Laboratory data

Q: What melting point has been measured for As2O3 (arsenolite)?
A: 275 °C.